Some typical values of the band-gap energy are 2.0 eV for CuLa3GeSe7, 0 eV for LaY, 0 eV for La2C2I2 and 0 eV for LaSi10.